Values from experiment

NH4HSO4 (listed as specific gravity) was studied experimentally, and its density equals 1.78 g/cm³.

As measured, SiO2 (amorphous, film, thermally grown) is found to have a density of 2.27 g/cm³.

CaC2 (I4/mmm, C11 tetragonal) was studied experimentally, and its density equals 2.22 g/cm³.

As measured, Nb2N (32.4 at.% N, nitrided powder, 300 K) is found to have a density of 8.33 g/cm³.

CdAs2 (I4122, tetragonal) was studied experimentally, and its density equals 5.64 g/cm³.

As measured, Ni0.488Fe0.512 (50% Ni by weight) is found to have a density of 8.25 g/cm³.

As measured, BeAl2O4 (Pnma, chrysoberyl, natural mineral, spread 0.10) is found to have a density of 3.75 g/cm³.

As measured, SnI2Br2 is found to have a density of 3.63 g/cm³.